According to lab measurements, Sm0.55Sr0.45MnO3 (grown and cooled in oxygen) has a Curie-Weiss temperature of 270 K.
In the laboratory, Ce (P63/mmc, polycrystal, β (dhcp), fields above 10 kOe) shows a Curie-Weiss temperature of -41 K.
In the laboratory, Na2MnFeF7 shows a Curie-Weiss temperature of -134 K.
In the laboratory, EuSe (undoped) shows a Curie-Weiss temperature of 9 K.
In the laboratory, Zn0.4Mn2.6O4 shows a Curie-Weiss temperature of -650 K.
According to lab measurements, La5Re3MgO16 (pillared perovskite) has a Curie-Weiss temperature of -575 K.
In the laboratory, NiCl2(H2O)6 (Curie-Weiss fit 13.8-20.4 K, along b) shows a Curie-Weiss temperature of -8.37 K.
In the laboratory, Ba2CdOsO6 (Fm-3m, double perovskite) shows a Curie-Weiss temperature of -118 K.
According to lab measurements, PrIr2Zn19.5Ga0.5 (Fd-3m, CeCr2Al20 type, Curie-Weiss fit above 20 K, 0.1 T) has a Curie-Weiss temperature of -5.2 K.
According to lab measurements, U3Ni3Sn4 (I-43d, Y3Au3Sb4 type, modified Curie-Weiss fit above 25 K) has a Curie-Weiss temperature of -60 K.
According to lab measurements, MnSe has a Curie-Weiss temperature of -250 K.
According to lab measurements, Ho (fit over 133-300 K) has a Curie-Weiss temperature of 87 K.
According to lab measurements, NdV2Al20 (Fd-3m, CeCr2Al20 type, fit above 200 K, along [110]) has a Curie-Weiss temperature of -79 K.
According to lab measurements, TmBa2Cu3O6.65 (orthorhombic, as grown in O2) has a Curie-Weiss temperature of -35 K.
According to lab measurements, TbAuGa (Pnma, TiNiSi type) has a Curie-Weiss temperature of -10 K.
According to lab measurements, GdMn0.9Fe0.1O3 (Pnma, polycrystal, orthorhombic perovskite) has a Curie-Weiss temperature of -22.1 K.